Values from experiment

compound, source, static permittivity
"Y3Fe5O12 (ceramic, garnet)", measured, 15
"KH2AsO4 (in the basal plane, 298 K)", measured, 60